Values from experiment

[lab-measured] Ti0.82Mn0.18 (Im-3m, bcc (βTi)): unit cell = a = 3.2 Å
[lab-measured] B2CN (orthorhombic): unit cell = a = 4.776 Å, b = 4.585 Å, c = 3.629 Å